Ca4MgAl4(PO4)6(OH)4(H2O)12 (C2/c, at 589 nm, montgomeryite, greatest principal value) by measurement -> refractive index 1.582
YF3 (film, at 600 nm, polycrystalline film, average index) by measurement -> refractive index 1.571
Cu2(UO2)2V2O8(OH)2(H2O)6 (P21/c, at 589 nm, sengierite, middle principal value) by measurement -> refractive index 1.94
H2O (at 470 nm, ice) by measurement -> refractive index 1.3136
Al2SiO4F1.962(OH)0.038 (at 589 nm, topaz, least principal value) by measurement -> refractive index 1.6072
SiO2 (amorphous, at 193 nm, fused silica) by measurement -> refractive index 1.561
SiO2 (amorphous, visible light) by measurement -> refractive index 1.46
SiC (F-43m, at 671 nm, 3C (β), approximate) by measurement -> refractive index 2.63
Se (amorphous, at 630 nm, glassy) by measurement -> refractive index 2.87
KHCO3 (at 589 nm, kalicinite, least principal value) by measurement -> refractive index 1.38
TiO2 (film, at 530 nm, evaporated from Ti3O5, substrate 300 C) by measurement -> refractive index 2.36
NaGaGe3O8 (at 589 nm, feldspar, least principal value) by measurement -> refractive index 1.638
Al2SiO4F2 (at 589 nm, topaz, colourless, pegmatitic, greatest principal value) by measurement -> refractive index 1.617
KClO4 (at 589 nm, orthorhombic) by measurement -> refractive index 1.4737
NH4NO3 (at 550 nm, solid) by measurement -> refractive index 1.559
Ba2NaNb5O15 (at 589 nm) by measurement -> refractive index 2.31
K2CrO4 (at 589 nm, rhombic) by measurement -> refractive index 1.74
ZnCO3 (R-3c, at 431 nm, smithsonite, natural, about 1 wt% Fe, Mg, Ca oxides, along c) by measurement -> refractive index 1.633
K2ZrF6 (at 589 nm, monoclinic, single value listed for a biaxial crystal) by measurement -> refractive index 1.465
Al2O3 (at 103.2 nm) by measurement -> refractive index 1.38
SiO2 (at 589 nm, quartz, mean over directions) by measurement -> refractive index 1.547
SiO2 (at 589 nm, β-quartz, along c, 1038 K) by measurement -> refractive index 1.5431
Na2SO4 (at 589 nm, thenardite, least principal value) by measurement -> refractive index 1.469
In4Cl7 (least principal value) by measurement -> refractive index 1.664
NaClO4 (Cmcm, at 589 nm, orthorhombic, least principal value) by measurement -> refractive index 1.4606
Al2SiO5 (P-1, at 589 nm, kyanite, middle principal value) by measurement -> refractive index 1.72
LiAlSi4O10 (at 589 nm, petalite, single tabulated index) by measurement -> refractive index 1.51
SrCO3 (Pnma, at 589 nm, strontianite, middle principal value) by measurement -> refractive index 1.666
CsI (film, at 28000 nm) by measurement -> refractive index 1.71
NaAlSi3O8 (at 589 nm, high albite, heated natural albite, Ramona, middle principal value) by measurement -> refractive index 1.5344
Rh (film, at 2500 nm, indicative, varies with preparation) by measurement -> refractive index 4.218
Al2SiO4F1.962(OH)0.038 (at 589 nm, topaz, middle principal value) by measurement -> refractive index 1.6104